- SiC (P63mc, 6H, with Hf): Schottky barrier for electrons (measured) 0.97 eV
- SiC (P63mc, (0001) face, 4H, n-type, as-deposited contact, with Pt): Schottky barrier for electrons (measured) 1.883 eV
- InP ((110) face, n-type, clean UHV-cleaved surface, with Cu): Schottky barrier for electrons (measured) 0.42 eV
- SiC (P63mc, (0001) face, 6H, n-type, Si-face, contact annealed at 700 C, with Ti): Schottky barrier for electrons (measured) 1.04 eV
- Si ((111) face, epitaxial, type-A interface, with NiSi2): Schottky barrier for electrons (measured) 0.64 eV
- Si (n-type, approximate, PtSi formed at interface by annealing at 300 C or above, with PtSi, 298 K): Schottky barrier for electrons (measured) 0.85 eV
- Si ((111) face, annealed 500 °C 1 h, quenched; inhomogeneous interface; image-force corrected, with Al): Schottky barrier for electrons (measured) 0.71 eV
- CdS (n-type, highest reported value, with Ag, 300 K): Schottky barrier for electrons (measured) 0.56 eV
- Si (n-type, amorphous alloy contact, annealed 400 C 30 min, with Ni36W64): Schottky barrier for electrons (measured) 0.65 eV
- Si ((100) face, n-type, sulfur segregated at interface, with NiSi): Schottky barrier for electrons (measured) 0.07 eV
- GaAs ((111) face, n-type, CE surface, with Al, 300 K): Schottky barrier for electrons (measured) 0.8 eV
- MoSe2 (4.5 nm thick flake, transistor contact, approximate, assumes electron mass 0.55, with Ni): Schottky barrier for electrons (measured) 0.28 eV